Reported measurements

## (La0.75Sr0.25)0.95Cr0.5Mn0.5O3 (ceramic, mean, oxygen-deficient (3-delta), 1073 to 1573 K)
Experimental results
linear thermal expansion coefficient: 15 10⁻⁶/K

## KH2PO4 (along [001], 298 K)
Experimental results
linear thermal expansion coefficient: 44.4 10⁻⁶/K